| Compound | Forbidden gap (eV) |
|---|---|
| CuAlGeSe4 | 2.25 |
| AgPbBiSe3 | 0.48 |